Fe (γ, dilute solid solution, for H, 1373 K) | experimental | diffusion coefficient 0.00028 cm²/s
Ti (polycrystal, α, for Ni, 912 K) | experimental | diffusion coefficient 6.7e-10 cm²/s
Fe (γ, for O, 1173 K) | experimental | diffusion coefficient 2e-07 cm²/s
UO2 (effective, from in-pile release analysis, for Br, 1429 K) | experimental | diffusion coefficient 4e-13 cm²/s
Ti0.9026Mo0.0974 (bcc, impurity diffusion, for Zr, 1373 K) | experimental | diffusion coefficient 2.13e-09 cm²/s
SiO2 (quartz, for O, 873 K) | experimental | diffusion coefficient 1.2e-17 cm²/s
Fe0.54Al0.46 (for H, 298 K) | experimental | diffusion coefficient 3.62e-06 cm²/s
KBr (from PbCl2 film, annealed in air, for Pb, 773 K) | experimental | diffusion coefficient 2.5e-09 cm²/s